Reported measurements

Task: give the experimental result for RhBi4 (α).
Answer: density 11 g/cm³

Q: What density has been measured for Mg (hexagonal, 80 K)?
A: 1.8 g/cm³.

Q: What density has been measured for MgAl2O4 (Fd-3m, spinel, Verneuil-grown, red, from specific gravity, 298 K)?
A: 3.6 g/cm³.

Q: What density has been measured for C (P63/mmc, hexagonal diamond, theoretical density)?
A: 3.5 g/cm³.

Task: give the experimental result for CaSO4 (whisker).
Answer: density 3 g/cm³

Q: What density has been measured for ZnTe (cubic, 298 K)?
A: 5.5 g/cm³.

Task: give the experimental result for PdS (P42/m, vysotskite).
Answer: density 6.7 g/cm³

Q: What density has been measured for Ag8GeS6 (Pna21, argyrodite)?
A: 6.2 g/cm³.

Task: give the experimental result for Ti2InC (P63/mmc, theoretical density from lattice parameters).
Answer: density 6.2 g/cm³

Task: give the experimental result for Hf (printed as specific gravity).
Answer: density 13 g/cm³

Task: give the experimental result for UN (Fm-3m, rock-salt, theoretical density, 298 K).
Answer: density 14 g/cm³

Task: give the experimental result for Mg2SiO4 (γ-spinel).
Answer: density 3.5 g/cm³